{"formula": "C (film, diamond, B-doped homoepitaxial CVD film, [B] about 1e17 cm-3, 298 K)", "source": "experimental", "hole mobility [cm²/(V s)]": 1000}
{"formula": "GaAs (film, 2.6e+19 carriers per cm³, p-type, carbon-doped, Hall, 77 K)", "source": "experimental", "hole mobility [cm²/(V s)]": 120}
{"formula": "InAs (intrinsic, 298 K)", "source": "experimental", "hole mobility [cm²/(V s)]": 600}
{"formula": "InAs (purest material, drift, 300 K)", "source": "experimental", "hole mobility [cm²/(V s)]": 460}
{"formula": "C (P63/mmc, graphite, along a, 300 K)", "source": "experimental", "hole mobility [cm²/(V s)]": 15000}
{"formula": "GaAs (F-43m, zincblende)", "source": "experimental", "hole mobility [cm²/(V s)]": 420}
{"formula": "InAs (F-43m, zinc blende, approximate)", "source": "experimental", "hole mobility [cm²/(V s)]": 500}
{"formula": "In2Te3", "source": "experimental", "hole mobility [cm²/(V s)]": 50}
{"formula": "Si (adamantine, Hall, 300 K)", "source": "experimental", "hole mobility [cm²/(V s)]": 400}
{"formula": "CuGaO2 (film, delafossite, p-type)", "source": "experimental", "hole mobility [cm²/(V s)]": 0.2}
{"formula": "PbTe (2.1e+18 carriers per cm³, p-type, Ag-doped 4.65e-4 at.%, Hall, 77 K)", "source": "experimental", "hole mobility [cm²/(V s)]": 1200}
{"formula": "GaAs (maximum mobility)", "source": "experimental", "hole mobility [cm²/(V s)]": 400}
{"formula": "BiCuSe0.90Te0.10O (polycrystal, 5.3e+18 carriers per cm³, Hall, 298 K)", "source": "experimental", "hole mobility [cm²/(V s)]": 3.39}
{"formula": "CuGaSe2 (3e+17 carriers per cm³, as-grown by iodine transport, Hall, 298 K)", "source": "experimental", "hole mobility [cm²/(V s)]": 60}
{"formula": "InSb (highest experimental value, Hall, 77 K)", "source": "experimental", "hole mobility [cm²/(V s)]": 7000}
{"formula": "Mg3Sb2 (polycrystal, 2.6e+15 carriers per cm³, ball milled, hot pressed, 298 K)", "source": "experimental", "hole mobility [cm²/(V s)]": 23.2}
{"formula": "ZnO (film, 3.6e+17 carriers per cm³, p-type, As-doped, e-beam on glass)", "source": "experimental", "hole mobility [cm²/(V s)]": 4.21}
{"formula": "C (Fd-3m, diamond, synthetic, boron-doped, NA-ND 5.7e16 cm-3, 300 K)", "source": "experimental", "hole mobility [cm²/(V s)]": 800}
{"formula": "SiC (P63mc, 1e+16 carriers per cm³, 6H, p-type, acceptor doping 1e16 cm-3, 300 K)", "source": "experimental", "hole mobility [cm²/(V s)]": 90}
{"formula": "InAs0.8P0.2 (300 K)", "source": "experimental", "hole mobility [cm²/(V s)]": 60}
{"formula": "GaSb (298 K)", "source": "experimental", "hole mobility [cm²/(V s)]": 1500}
{"formula": "Bi2Te3 (R-3m, tetradymite type, maximum reported value)", "source": "experimental", "hole mobility [cm²/(V s)]": 680}
{"formula": "Si (low field, without impurity scattering, 300 K)", "source": "experimental", "hole mobility [cm²/(V s)]": 480}
{"formula": "Cd0.23Hg0.77Te (film, 5e+16 carriers per cm³, p-type at 40 K, as-grown by MBE at 170 C, Hall, 40 K)", "source": "experimental", "hole mobility [cm²/(V s)]": 220}
{"formula": "GaP (F-43m, zincblende, acceptor density about 1e15 cm-3, 300 K)", "source": "experimental", "hole mobility [cm²/(V s)]": 150}
{"formula": "Fe2SiO4 (orthosilicate, high temperature, small-polaron hopping, from conductivity and defect concentration)", "source": "experimental", "hole mobility [cm²/(V s)]": 0.006}
{"formula": "Ge (diamond, Hall, 300 K)", "source": "experimental", "hole mobility [cm²/(V s)]": 3500}
{"formula": "CoSb3 (4e+17 carriers per cm³, skutterudite, 298 K)", "source": "experimental", "hole mobility [cm²/(V s)]": 3445}
{"formula": "SiC (P63mc, 4H, doping about 1e16 cm-3)", "source": "experimental", "hole mobility [cm²/(V s)]": 115}
{"formula": "GaAs (purest material available, drift, 300 K)", "source": "experimental", "hole mobility [cm²/(V s)]": 400}
{"formula": "PbSe (film, 5.2e+16 carriers per cm³, p-type, epilayer on BaF2, Se enriched, Hall coefficient at 1 T, Hall, 77.4 K)", "source": "experimental", "hole mobility [cm²/(V s)]": 11200}
{"formula": "AlSb (F-43m, zinc blende, intrinsic or lightly doped, 300 K)", "source": "experimental", "hole mobility [cm²/(V s)]": 420}